Laboratory data

K2Zr2O5 (Pnna, β, shortest of six K-O distances, for K-O) | measured | bond length 2.6 Å
(NH4)2MoOBr5 (Pnma, shortest Mo-Br, for Mo-Br) | measured | bond length 2.5 Å
NaMnF4 (short axial bond, for Mn-F, 70 K) | measured | bond length 1.8 Å
ZrS2 (CdI2 type, for Zr-S) | measured | bond length 2.6 Å
Sc2O3 (Mn2O3 type, mean M-O distance, six-coordinate metal, for Sc-O) | measured | bond length 2.1 Å
S (for S-S) | measured | bond length 2 Å
Na2NpO4 (α, short neptunyl bond, for Np-O) | measured | bond length 1.9 Å
Cr(NH3)6FeF6 (for Fe-F) | measured | bond length 1.9 Å
ErBa2Cu3O6.99 (Pmmm, orthorhombic, Ba-O(3), for Ba-O) | measured | bond length 3 Å
PuOBr (to four Br in same layer, for Pu-Br) | measured | bond length 3.2 Å
Hg(NH3)2Br2 (cubic, for Hg-N) | measured | bond length 2.1 Å
KBi2 (Fd-3m, MgCu2 type, for Bi-Bi) | measured | bond length 3.4 Å